## Ca2FeMnO5 (brownmillerite, G-type)
Experimental results
magnetic order: antiferromagnetic

## Dy (below about 90 K; helical antiferromagnet from 90 to 180 K)
Experimental results
magnetic order: ferromagnetic

## FeMn (γ, itinerant antiferromagnet)
Experimental results
magnetic order: antiferromagnetic

## La2NiMnO6 (double perovskite)
Experimental results
magnetic order: ferromagnetic

## Fe3(PO4)2(H2O)4 (P21/c, ludlamite, canted spins)
Experimental results
magnetic order: ferrimagnetic

## Gd5Si2Ge2 (α, orthorhombic, low-temperature phase, below 276 K)
Experimental results
magnetic order: ferromagnetic

## Y3Fe5O12
Experimental results
magnetic order: ferrimagnetic

## LaSr2Mn2O7 (A-type)
Experimental results
magnetic order: antiferromagnetic

## YBa2Cu3O6 (tetragonal, stated for oxygen deficiency 0.6 to 1.0)
Experimental results
magnetic order: antiferromagnetic

## Eu(Pd0.8Au0.2)2Si2
Experimental results
magnetic order: antiferromagnetic

## Tb1.2Mo6S8
Experimental results
magnetic order: antiferromagnetic

## Fe2Cr0.96Mn0.04Al (B2 type, disordered)
Experimental results
magnetic order: ferromagnetic